Measured properties

| compound | Young's modulus [GPa], experimental |
|---|---|
| MoS2 (suspended few-layer flakes, 5 to 25 layers, from thickness dependence of stiffness, in the basal plane) | 290 |